Band gap
- ZnYb₂S₄: 2.5 eV
- CsZnGdTe₃: 2.12 eV